Measured properties

[lab-measured] Cu (for C2H2): heat of adsorption = 79.5 kJ/mol
[lab-measured] W (polycrystal, low coverage, for CO2, 298 K): heat of adsorption = 504 kJ/mol
[lab-measured] SiO2 (powder, silicalite-1 (MFI), for SF6, 300 K): heat of adsorption = 34.4 kJ/mol
[lab-measured] Ta (polycrystal, zero coverage limit, for CO2, 298 K): heat of adsorption = 750 kJ/mol
[lab-measured] Mn (film, initial heat, for O2, 300 K): heat of adsorption = 630 kJ/mol
[lab-measured] Ta (standard enthalpy, third-law analysis assuming mobile adsorption, for Bk, 1710 K): heat of adsorption = 403 kJ/mol
[lab-measured] W ((110) face, initial heat, low coverage, for H2): heat of adsorption = 138 kJ/mol
[lab-measured] Cr ((110) face, for N2): heat of adsorption = 14 kJ/mol
[lab-measured] Pd ((111) face, initial heat, for CO): heat of adsorption = 142 kJ/mol
[lab-measured] Ni (strong-binding sites, before Al2O3 deposition, for CO): heat of adsorption = 135 kJ/mol
[lab-measured] Fe ((111) face, initial heat, dissociative chemisorption, for N2, 373 to 773 K): heat of adsorption = 213 kJ/mol
[lab-measured] Mo ((100) face, desorption energy, molecular gamma-state, for N2): heat of adsorption = 41 kJ/mol
[lab-measured] Pd (film, polycrystalline film, for O2): heat of adsorption = 280 kJ/mol
[lab-measured] Ta (polycrystal, low coverage, for H2, 298 K): heat of adsorption = 188 kJ/mol
[lab-measured] Ta (film, initial heat, dissociative, per N2, for N2, 298 K): heat of adsorption = 590 kJ/mol
[lab-measured] Mo (physisorption, low coverage, approximate, for Xe): heat of adsorption = 33 kJ/mol
[lab-measured] Au (polycrystal, low coverage, for C2H4, 298 K): heat of adsorption = 87 kJ/mol
[lab-measured] W ((001) face, desorption activation energy, beta2 state, second order, low coverage, for H2): heat of adsorption = 134 kJ/mol
[lab-measured] Rh ((110) face, for CO): heat of adsorption = 130 kJ/mol
[lab-measured] Co (polycrystal, low coverage, for O2, 298 K): heat of adsorption = 420 kJ/mol
[lab-measured] Ni ((100) face, desorption energy, beta2 state, for H): heat of adsorption = 48 kJ/mol
[lab-measured] Pt ((111) face, initial heat, low coverage, for H2): heat of adsorption = 77 kJ/mol
[lab-measured] Ni (chemisorption, for O2): heat of adsorption = 483 kJ/mol
[lab-measured] Cr (initial heat, dissociative adsorption, for N2): heat of adsorption = 439 kJ/mol